Values from experiment

In the laboratory, CdTe (at 1300 nm, V-doped) shows a refractive index of 2.82.
In the laboratory, PbCuSO4(OH)2 (P21/m, at 589 nm, linarite, middle principal value) shows a refractive index of 1.838.
In the laboratory, Hg2OCl2 (at 589 nm, least principal value) shows a refractive index of 2.19.
In the laboratory, CuFe2(AsO4)2(OH)2(H2O)4 (P21/c, at 589 nm, arthurite, middle principal value) shows a refractive index of 1.774.
In the laboratory, Na2H2P2O6(H2O)6 (at 535 nm, least principal value) shows a refractive index of 1.4883.
In the laboratory, ZnSO4(H2O)7 (P212121, at 589 nm, goslarite, least principal value) shows a refractive index of 1.457.
In the laboratory, BaF2 (Fm-3m, at 1013.98 nm, fluorite) shows a refractive index of 1.4685.
In the laboratory, Al2O3 (film, at 400 nm, 158.6 nm film, homogeneous-film Sellmeier dispersion fit) shows a refractive index of 1.669.
According to lab measurements, ZrSiO4 (I41/amd, at 589 nm, zircon, high and medium property gem zircon, along c) has a refractive index of 1.984.
In the laboratory, MnWO4 (at 589 nm, middle principal value) shows a refractive index of 2.195.
According to lab measurements, NaNO2 (at 546 nm, least principal value) has a refractive index of 1.347.
In the laboratory, SrCuSi4O10 (at 589 nm, wesselsite, in the basal plane) shows a refractive index of 1.63.
According to lab measurements, CaAl2(CO3)2(OH)4(H2O)3 (at 589 nm, alumohydrocalcite, middle principal value) has a refractive index of 1.56.
According to lab measurements, ZrO2 (at 589 nm, baddeleyite, mean over polarisations) has a refractive index of 2.18.
In the laboratory, Na2HPO4 (at 589 nm, least principal value) shows a refractive index of 1.483.
According to lab measurements, Mg2B8O14(H2O)5 (at 589 nm, halurgite, monoclinic, biaxial crystal) has a refractive index of 1.545.